Laboratory data

Experiments find that Ni has a Curie temperature of 631.5 K.
Experiment gives CrO2 (film, CVD film on Al2O3(0001)) a Curie temperature of 385 K.
Experiments find that Fe2O3 (maghemite (γ), inverse spinel) has a Curie temperature of 950 K.
Experiments find that GdCl3 has a Curie temperature of 2.211 K.
Experiments find that Ni3Mn (Pm-3m, Cu3Au type, ordered state) has a Curie temperature of 750 K.
Experiments find that NdN (Fm-3m, NaCl type) has a Curie temperature of 29 K.
Experiments find that CrPS4 (monolayer, approximate, exfoliated 1 and 3 layer flakes) has a Curie temperature of 23 K.
Experiments find that Co0.65Mn0.35 (approximate) has a Curie temperature of 140 K.
Experiment gives Rh2MnSn (Fm-3m, L2_1 Heusler) a Curie temperature of 410 K.
Experiments find that Sm3Fe26.7V2.3H4.8 (C2/m, powder) has a Curie temperature of 522 K.
Experiment gives Fe4(Fe(CN)6)3(H2O)15 (Prussian blue) a Curie temperature of 5.5 K.
Experiment gives SmCo2Cu3 a Curie temperature of 405 K.
Experiments find that Mn3AlN1.2 (polycrystal) has a Curie temperature of 774 K.
Experiment gives Ni46Cu4Mn38Sn12 (polycrystal) a Curie temperature of 320 K.
Experiments find that EuFe2(As0.81P0.19)2 (ferromagnetic ordering of Eu sublattice; Fe orders separately at higher temperature) has a Curie temperature of 20 K.
Experiments find that Fe75P6B19 (ε1 (tetragonal)) has a Curie temperature of 794 K.
Experiment gives EuRh6B4 a Curie temperature of 19 K.
Experiments find that Fe3Si (Mn3Si type) has a Curie temperature of 823 K.
Experiment gives Fe3GeTe2 (bulk) a Curie temperature of 180 K.
Experiment gives MnP (Pnma, orthorhombic) a Curie temperature of 291 K.
Experiment gives Ca2FeOsO6 (double perovskite, approximate) a Curie temperature of 320 K.
Experiments find that Cu2MnAl (Fm-3m, L2_1) has a Curie temperature of 603 K.
Experiment gives TbRh4B4 a Curie temperature of 7.08 K.
Experiment gives Ni2MnGa a Curie temperature of 370 K.
Experiment gives NiCrFeO4 (spinel) a Curie temperature of 570 K.
Experiments find that La0.5Pr0.5Fe10.5Co1.0Si1.5 (Fm-3c, NaZn13 type) has a Curie temperature of 295 K.
Experiments find that La0.837Ca0.098Na0.038Mn0.987O3 has a Curie temperature of 255 K.
Experiment gives Fe0.467V0.533 (Pm-3m, CsCl type (B2), approximate, metastable ordered phase) a Curie temperature of 280 K.
Experiment gives Fe53Pd27Si12B8 (amorphous) a Curie temperature of 658 K.
Experiments find that NiSc0.4Fe1.6O4 has a Curie temperature of 740 K.
Experiments find that HgCr2Se4 (Fd-3m, spinel) has a Curie temperature of 106 K.
Experiment gives MnFeF5(H2O)2 (powder, ferrimagnetic ordering temperature, extrapolated) a Curie temperature of 38 K.